Values from experiment

In the laboratory, Th (5p3/2, one-particle approximation not valid, for Th) shows a core-level binding energy of 182 eV.

According to lab measurements, NiAl3 (2p3/2, for Ni) has a core-level binding energy of 853.7 eV.